Experimental results

According to lab measurements, Ni0.349Fe0.651 (36 wt% Ni permalloy, 298 K) has a saturation magnetisation of 1.5 T. In the laboratory, Fe0.362Co0.638 (65 wt% Co) shows a saturation magnetisation of 2.2 T. According to lab measurements, Ba2Zn1.5Fe12.5O22 (Y-type hexagonal ferrite, 293 K) has a saturation magnetisation of 0.24 T. In the laboratory, FeF3 (rhombohedral, weak ferromagnetic moment from canting) shows a saturation magnetisation of 0.004 T.